Laboratory data

NiO (Fm-3m, NaCl type, mean cation polyhedral modulus, equals crystal's by symmetry) by measurement -> bulk modulus 196 GPa